{"formula": "V2C (hexagonal)", "source": "experimental", "melting point [K]": 2438}
{"formula": "SiC", "source": "experimental", "melting point [K]": 3070}
{"formula": "U (γ)", "source": "experimental", "melting point [K]": 1405.5}
{"formula": "PCl3", "source": "experimental", "melting point [K]": 181}
{"formula": "Te", "source": "experimental", "melting point [K]": 722.7}
{"formula": "CdLi", "source": "experimental", "melting point [K]": 822}
{"formula": "PbFe12O19 (powder, M-type hexaferrite)", "source": "experimental", "melting point [K]": 1538}
{"formula": "CuGaTe2", "source": "experimental", "melting point [K]": 1150}